Experimental results

Cr3C2 | experimental | thermal conductivity 19 W/(m K)
Al (573 K) | experimental | thermal conductivity 230.2 W/(m K)
Yb0.2Lu1.8O3 (ceramic, 298 K) | experimental | thermal conductivity 11.1 W/(m K)
Sn (normal state, typical, depends on purity, 0.6 K) | experimental | thermal conductivity 4500 W/(m K)
(Y0.2Nd0.2Sm0.2Eu0.2Er0.2)AlO3 (ceramic, perovskite, 298 K) | experimental | thermal conductivity 4.1 W/(m K)
In (bct, 100 K) | experimental | thermal conductivity 97.6 W/(m K)
MgO (ceramic, dense-sintered, 293 K) | experimental | thermal conductivity 41.8 W/(m K)
Cu (99%+ purity, 293 K) | experimental | thermal conductivity 385 W/(m K)
ZrC (1673 K) | experimental | thermal conductivity 38.5 W/(m K)
Ta (normal state, typical, depends on purity, 1 K) | experimental | thermal conductivity 11 W/(m K)
U | experimental | thermal conductivity 24.4 W/(m K)
BN (ceramic, parallel to grain, 298 K) | experimental | thermal conductivity 15.4 W/(m K)
Ag (smoothed by polynomial fit in temperature, 200 K) | experimental | thermal conductivity 432.21 W/(m K)
SiC (ceramic, α, 1366 K) | experimental | thermal conductivity 19 W/(m K)
Y2O3 (ceramic, 92 K) | experimental | thermal conductivity 52 W/(m K)
P (white, 273.2 K) | experimental | thermal conductivity 0.25 W/(m K)
SiC (ceramic, pressed and sintered, 1000 K) | experimental | thermal conductivity 16 W/(m K)
MgSiN2 (ceramic, 600 K) | experimental | thermal conductivity 15 W/(m K)
Zr0.9Y0.2O2.1 (ceramic, 10 mol% yttria-stabilised zirconia, 1273 K) | experimental | thermal conductivity 2.2 W/(m K)
Ti (173 K) | experimental | thermal conductivity 23.3 W/(m K)
Au (fcc, 273 K) | experimental | thermal conductivity 317.9 W/(m K)
Si (film, natural isotopic composition, effective value of thin-film structure) | experimental | thermal conductivity 130 W/(m K)
Mo (1273 K) | experimental | thermal conductivity 101 W/(m K)
Au (200 K) | experimental | thermal conductivity 323 W/(m K)